formula, source, melting point [°C]
Ti (approximate), experimental, 1670
Li5Tl2, experimental, 448
POF3 (at 785 mm Hg), experimental, -39.1
ThC2 (approximate), experimental, 2655
Ni2P (hexagonal), experimental, 1098
P (red), experimental, 590
Cs2ReCl6, experimental, 980
TiSi (incongruent), experimental, 1570
LaCu4 (incongruent), experimental, 735
Na2CO3 (approximate), experimental, 850
"Zn(NO3)2(H2O)6 (hydrate loses water, 6 to 4)", experimental, 36.4
PuC2, experimental, 2250
FeCl3 (hexagonal), experimental, 306
"S (rhombic, to equilibrium liquid mixture)", experimental, 110.4
CdSb, experimental, 456
XeF4 (monoclinic), experimental, 117.1
Tl2HgI4, experimental, 318
SnNi6Te5 (incongruent), experimental, 867
As2O3 (monoclinic (claudetite)), experimental, 312
LiReO4, experimental, 426
"W2B5 (incongruent, approximate)", experimental, 2370
PrFe2 (incongruent), experimental, 670
GaSb (congruent), experimental, 706
Ga2PbSiSe6 (incongruent), experimental, 663
"SiO2 (approximate, stated for crystalline silica)", experimental, 1710
Ga3Pr5 (incongruent), experimental, 855
"YVO4 (I41/amd, congruent)", experimental, 1810
Na3CrCl6, experimental, 610
Na3AlF6, experimental, 1013
Cs3Sc2Cl9, experimental, 691
"UAs (highest observed, decomposes before melting)", experimental, 2705
Si2I6, experimental, 250